Researchers measured La0.5Ca0.75Zr0.25Ti0.5O3 (ceramic, microwave frequency) and found that its static permittivity is 26. Researchers measured Ba3MgTa2O9 (ceramic, perovskite, 1 mol% Mn added, at 10.5 GHz) and found that its static permittivity is 25. When BaTi4O9 (ceramic, microwave, citrate route) is measured, the static permittivity is 36. Researchers measured CaNb2O6 (Pbcn, ceramic, columbite, microwave frequency) and found that its static permittivity is 17.3.